Consider Pu3S4, which has a band gap of approximately 0.5 eV.

PuS possesses a band gap of approximately 0.24 eV.